Experimental results

In the laboratory, Te (trigonal) shows a band gap of 0.34 eV.
In the laboratory, Cu2Ag2Sr6Ge4S16 (cubic) shows a band gap of 2.76 eV.
According to lab measurements, SiC (P63mc, 6H, 300 K) has a band gap of 3.0 eV.
In the laboratory, Na0.5Bi0.5WO4 (scheelite type) shows a band gap of 3.5 eV.